Laboratory data

- Si (acceptor, gold level Au(2), for Au): defect level above the valence band (lab-measured) 0.62 eV